Researchers measured CdS (298 K) and found that its standard entropy is 69.04 J/(mol K). Researchers measured As2S3 (P21/c, orpiment, 298.15 K) and found that its standard entropy is 163.6 J/(mol K). Researchers measured As2O5 (298 K) and found that its standard entropy is 105 J/(mol K). When PbO (298 K) is measured, the standard entropy is 67.4 J/(mol K). When GaF3 (298 K) is measured, the standard entropy is 96 J/(mol K). Researchers measured Cu2O (298 K) and found that its standard entropy is 92.6 J/(mol K). Researchers measured CaCO3 (R-3c, calcite, 298 K) and found that its standard entropy is 91.7 J/(mol K). Researchers measured Li2SO4 (298 K) and found that its standard entropy is 115.1 J/(mol K). When Tm (298.15 K) is measured, the standard entropy is 74.01 J/(mol K). Researchers measured AgF (cubic, 298 K) and found that its standard entropy is 83.7 J/(mol K). Researchers measured KO2 (298 K) and found that its standard entropy is 122.59 J/(mol K). When Be3N2 (298 K) is measured, the standard entropy is 33.4 J/(mol K).